Laboratory data

When La3Ga5SiO14 (langasite) is measured, the piezoelectric coefficient e11 is -0.351 C/m².
Researchers measured SiO2 (quartz) and found that its piezoelectric coefficient e11 is 0.17 C/m².
Researchers measured La3Ga5SiO14 and found that its piezoelectric coefficient e11 is -0.43 C/m².
When SiO2 (quartz, effective constant, X-cut) is measured, the piezoelectric coefficient e11 is 0.17 C/m².
Researchers measured SiO2 (α-quartz, right-handed, IEEE 1978 convention) and found that its piezoelectric coefficient e11 is 0.1719 C/m².
Researchers measured SiO2 (α-quartz) and found that its piezoelectric coefficient e11 is 0.173 C/m².